ZnIn2Te4 (incongruent (peritectic)) by measurement -> melting point 800 °C
Na2Ca(SO4)2 by measurement -> melting point 944 °C
Tm2O3 by measurement -> melting point 2375 °C
CuFe2O4 (Fd-3m, spinel) by measurement -> melting point 1560 °C
TeBr4 by measurement -> melting point 380 °C
V3S (α, incongruent) by measurement -> melting point 1400 °C
LiAl by measurement -> melting point 700 °C
B6H10 by measurement -> melting point -63.2 °C